Measured properties

## ZnS (F-43m, sphalerite)
Lab-measured results
thermal conductivity: 17.2 W/(m K)

## SnTe (lattice part, approximate, p-type from Sn vacancies, 298 K)
Lab-measured results
thermal conductivity: 3 W/(m K)

## KAlSi3O8 (orthoclase, 298 K)
Lab-measured results
thermal conductivity: 2.49 W/(m K)

## H2O (ice, 253 K)
Lab-measured results
thermal conductivity: 2.433 W/(m K)

## Bi2Te3 (p-type, 348 K)
Lab-measured results
thermal conductivity: 0.987 W/(m K)

## Al23O27N5 (ceramic, spinel-type ALON, 973 K)
Lab-measured results
thermal conductivity: 6.12 W/(m K)

## In (bct, 300 K)
Lab-measured results
thermal conductivity: 81.7 W/(m K)

## CsBi4Te6 (as-prepared p-type oriented ingot, total, along b, 298 K)
Lab-measured results
thermal conductivity: 1.25 W/(m K)